Experimental results

Nd1.143Fe4B4 by measurement -> Curie temperature 7 K
PrNi by measurement -> Curie temperature 22 K